Experimental results

V4Co2N (Fd-3m, eta (filled Ti2Ni type)) by measurement -> unit cell a = 10.85 Å
Ni2Yb (Fd-3m, C15 Cu2Mg type) by measurement -> unit cell a = 7.06 Å
CeSb0.51Te0.47 (Fm-3m, rocksalt) by measurement -> unit cell a = 6.399 Å
FeAl3 (FeAl3 type, monoclinic) by measurement -> unit cell a = 15.489 Å, b = 8.083 Å, c = 12.476 Å
LiBaF3 (perovskite-type) by measurement -> unit cell a = 3.996 Å
NpAl4 (body-centred orthorhombic, UAl4 type) by measurement -> unit cell a = 4.42 Å, b = 6.26 Å, c = 13.71 Å
Ni(OH)1.5Cl0.5 (CdI2 type) by measurement -> unit cell c = 5.51 Å
BaO (Fm-3m, rock salt) by measurement -> unit cell a = 5.5 Å
PdS (tetragonal) by measurement -> unit cell a = 6.43 Å, c = 6.63 Å
CoAs2 (Co-safflorite, monoclinic deformed marcasite, 299 K) by measurement -> unit cell a = 5.049 Å, b = 5.872 Å, c = 3.127 Å
LiF (Fm-3m, NaCl type, lithium-7 isotope) by measurement -> unit cell a = 4.026 Å
K0.76Nb0.64Al0.49As0.91O5 (powder, KTP type) by measurement -> unit cell a = 10.657 Å, b = 13.039 Å, c = 6.65 Å
FeOOH (akaganeite) by measurement -> unit cell a = 10.48 Å, c = 3.023 Å
UO4(H2O)2 (orthorhombic) by measurement -> unit cell a = 8.74 Å, b = 6.5 Å, c = 4.21 Å
Te (film, hexagonal, 60 nm film, 4000 Hz vibration during deposition) by measurement -> unit cell a = 4.453 Å, c = 5.914 Å
Na2Se (Fm-3m, antifluorite (C1)) by measurement -> unit cell a = 6.8 Å
Au3Tm3Sb4 (I-43d, Au3Y3Sb4 type) by measurement -> unit cell a = 9.752 Å
Sr3Si6O3N8 (powder, monoclinic, approximate composition SrSi2ON8/3) by measurement -> unit cell a = 11.32 Å, b = 14.107 Å, c = 7.736 Å
Cd6Nd (Im-3, 1/1 approximant, Tsai-type) by measurement -> unit cell a = 15.605 Å
Cu5Se4 (athabascaite) by measurement -> unit cell a = 8.227 Å, b = 11.982 Å, c = 6.441 Å
NiZn (P4/mmm, β1, CuAu (L1_0) type, at 50 at.% Ni) by measurement -> unit cell a = 2.747 Å, c = 3.19 Å
Nb2AlC by measurement -> unit cell a = 3.103 Å, c = 13.83 Å
Co2MnGe (Heusler) by measurement -> unit cell a = 5.743 Å
Hg4Pt (Im-3m) by measurement -> unit cell a = 6.18 Å